Q: What bond length has been measured for RbReO4 (for Re-O, 159 K)?
A: 1.729 Å.

Q: What bond length has been measured for NH4I (NaCl type, ammonium to halide ion distance, for N-I)?
A: 3.622 Å.

Task: give the experimental result for LiAg3O2 (Ibam, for Li-O).
Answer: bond length 1.99 Å

Task: give the experimental result for Na2Pd(CN)4(H2O)3 (ion 1, C2 site, uncorrected for thermal motion, for Pd-C).
Answer: bond length 2.001 Å

Task: give the experimental result for Bi4Cu4S9 (Pnma, for S-S).
Answer: bond length 2.1 Å

Q: What bond length has been measured for Ti (for Ti-Ti, 298 K)?
A: 2.89 Å.

Q: What bond length has been measured for LaMnO3 (orthorhombic perovskite, shortest of three Mn-O distances, Jahn-Teller distorted, for Mn-O)?
A: 1.91 Å.

Q: What bond length has been measured for NaNO2 (Imm2, for Na-O, 298 K)?
A: 2.471 Å.

Task: give the experimental result for Cs2B18O28 (P2221, β, mean, triborate ring internal, three-coordinated B, for B-O, 298 K).
Answer: bond length 1.361 Å

Q: What bond length has been measured for VF4 (shortest (terminal) of three M-X distances in the MX6 octahedron, for V-F)?
A: 1.696 Å.

Task: give the experimental result for SiO2 (α-quartz, mean Si-O distance, for Si-O).
Answer: bond length 1.61 Å

Q: What bond length has been measured for CaAl2Si2O8 (primitive anorthite, shortest cation-oxygen distance, Ca(0) site, for Ca-O)?
A: 2.292 Å.

Q: What bond length has been measured for SiO2 (amorphous, for Si-O)?
A: 1.611 Å.

Task: give the experimental result for Tl2Ba2CaCu2O8 (2212, to O1 site, for Ba-O, 160 K).
Answer: bond length 2.789 Å

Task: give the experimental result for PtP2 (Pa-3, pyrite, for Pt-P).
Answer: bond length 2.37 Å

Q: What bond length has been measured for Ca6(Si2O7)(OH)6 (jaffeite, average over silicate tetrahedra, for Si-O)?
A: 1.635 Å.

Q: What bond length has been measured for URe2 (low-temperature orthorhombic, oC24, for Re-Re)?
A: 2.61 Å.

Task: give the experimental result for RbCaF3 (perovskite, for Rb-F).
Answer: bond length 3.14 Å

Task: give the experimental result for MgSO4(H2O)4 (water H2O(2), second H, for O-H).
Answer: bond length 0.931 Å

Task: give the experimental result for IrAs3 (Im-3, skutterudite, shorter edge of anion ring, for As-As, 298 K).
Answer: bond length 2.46 Å

Task: give the experimental result for CoSbS (Pbca, pararammelsbergite type, two of three, for Co-S, 298 K).
Answer: bond length 2.306 Å

Q: What bond length has been measured for RbSc0.70Cl3 (P63/mmc, CsNiCl3 type, for Sc-Sc)?
A: 2.9754 Å.

Q: What bond length has been measured for BaAg2SnSe4 (I222, for Sn-Se)?
A: 2.57 Å.

Q: What bond length has been measured for Sr3As4 (Fdd2, shortest, for Sr-As)?
A: 3.14 Å.